Measured properties

Measurements on C (Fd-3m, film, 3.1e+14 carriers per cm³, diamond, B-doped, homoepitaxial film, 2e18 B per cm3, 298 K) yield a hole mobility of 427 cm²/(V s).

Measurements on SiC (P63mc, 4H, varies with doping density, 300 K) yield a hole mobility of 115 cm²/(V s).

Measurements on Si (intrinsic, lattice-limited, 300 K) yield a hole mobility of 450 cm²/(V s).

Measurements on CdTe (cubic, -43m, undoped, 300 K) yield a hole mobility of 100 cm²/(V s).